formula	linear thermal expansion coefficient (lab-measured) [10⁻⁶/K]
TiO2 (tetragonal, average over crystal axes)	8.55